Another example is zinc silicon diphosphide, with a band gap of 2.1 eV.

BaSn(PO₄)₂ is a wide-gap material whose band gap is approximately 3.65 eV.